Reported measurements

By experiment, one obtains for Mn0.2Zn0.8Fe2O4 (B site, fitted pattern 4 (very broad), in 50 kOe applied field, for Fe, 30 K) a hyperfine field of 331 kOe. By experiment, one obtains for NiMnSb (for Sb) a hyperfine field of 290 kOe. Measurements on La0.6Sr0.4FeO3 (R-3c, rhombohedral, Fe(3-x)+ sextet 2, oxygen-deficient, quenched in CO/CO2 90:10, for Fe, 298 K) yield a hyperfine field of 504 kOe.